Experimental results

## Sr3In2(GeO4)3 (at 589 nm)
Experimental results
refractive index: 1.859

## Rb2Fe(SO4)2(H2O)6 (at 431 nm, greatest principal value)
Experimental results
refractive index: 1.5088